Laboratory data

As measured, Cu50Zr50 (amorphous, 298 K) is found to have a linear thermal expansion coefficient of 8.2 10⁻⁶/K.
As measured, Al is found to have a linear thermal expansion coefficient of 22.19 10⁻⁶/K.